Measured properties

| compound | density [kg/m³], measured |
|---|---|
| Pt (1200 K) | 20810 |
| MgO (cubic) | 3580 |